composition & method & unit cell \\
\hline
Pb5(VO4)3F (P63/m, powder, apatite) & experiment & a = 10.1 Å, c = 7.34 Å \\
Ba2NaNpO6 (cubic ordered perovskite) & experiment & a = 8.59 Å \\
WS2 (R3m, 3R) & experiment & a = 3.15 Å, c = 18.43 Å \\
La2PbS4 (cubic) & experiment & a = 8.77 Å \\
HfLa2Se5 (orthorhombic) & experiment & a = 11.92 Å, b = 7.68 Å, c = 8.52 Å \\
Al2O3 (P63/mmc, χ) & experiment & a = 5.63 Å \\
LaAlO3 (perovskite, pseudocubic one-formula cell) & experiment & a = 3.78 Å \\
CaSO4(H2O)2 (gypsum, I2/a cell) & experiment & c = 6.53 Å \\
PbSnSeS2 (orthorhombic) & experiment & a = 8.9 Å, b = 3.84 Å, c = 14.2 Å \\
Cu2GeTe3 (298 K) & experiment & a = 5.96 Å, c = 5.93 Å \\
GeS2 (orthorhombic) & experiment & a = 11.68 Å, b = 22.3 Å, c = 6.87 Å \\
ZnLiP (C1 type) & experiment & a = 5.77 Å \\
Cl (I2 type, solid below -100.97 C) & experiment & a = 6.24 Å, b = 4.48 Å, c = 8.26 Å \\
Al66Si6Cr28 (P63/mmc, τ(μ), hexagonal) & experiment & a = 32.4 Å, c = 12.4 Å \\
InBi (P4/nmm, B10) & experiment & a = 5.01 Å, c = 4.77 Å \\
V3Rh (Pm-3n, A15, quenched from 1200 C) & experiment & a = 4.77 Å \\